In the laboratory, (S8)3S4(NH)4 shows a monoclinic angle β of 112 °.
In the laboratory, Ba6Dy2Al4O15 (monoclinic) shows a monoclinic angle β of 91 °.
According to lab measurements, MnMoO4 has a monoclinic angle β of 106 °.
In the laboratory, Rb2GaAs2 (monoclinic) shows a monoclinic angle β of 108 °.
According to lab measurements, W18O49 (monoclinic) has a monoclinic angle β of 115 °.
In the laboratory, CuTe2Cl (monoclinic) shows a monoclinic angle β of 135 °.
In the laboratory, MnMoO4 (MnMoO4 II (high-pressure, monoclinic), quenched to ambient conditions) shows a monoclinic angle β of 91 °.
According to lab measurements, (NH4)4P2O7 has a monoclinic angle β of 105 °.
According to lab measurements, Na4SnSe4(H2O)16 (monoclinic) has a monoclinic angle β of 92 °.
In the laboratory, K5B19O31 (295 K) shows a monoclinic angle β of 96 °.
According to lab measurements, Ni50.7Mn33.4In15.6V0.3 (powder, martensite, modulated monoclinic, basic cell of modulated structure, 270 K) has a monoclinic angle β of 92 °.
In the laboratory, WAl4 (mC30) shows a monoclinic angle β of 100 °.